NiS2 (Pa-3, pyrite, optical gap) by measurement -> temperature slope of the gap -0.4 meV/K
Hg0.724Cd0.276Te (from intrinsic absorption spectra, optical absorption, 8 to 300 K) by measurement -> temperature slope of the gap 0.234 meV/K
GaN (P63mc, wurtzite, 300 K) by measurement -> temperature slope of the gap -0.45 meV/K